Laboratory data

[lab-measured] YFeO3 (orthoferrite, slightly canted sublattices, weak ferromagnet): magnetic order = antiferromagnetic
[lab-measured] Fe4N (cubic): magnetic order = ferromagnetic